Measured properties

## MgSiO3 (R-3, ilmenite type, calculated from X-ray cell)
Experimental results
density: 3.81 g/cm³

## Al2SiO5 (Pnnm, andalusite, listed as specific gravity)
Experimental results
density: 3.2 g/cm³

## AlNa(SO4)2(H2O)12 (Pa-3, 298 K)
Experimental results
density: 1.67 g/cm³

## NiS (rhombohedral, calculated from X-ray cell)
Experimental results
density: 5.374 g/cm³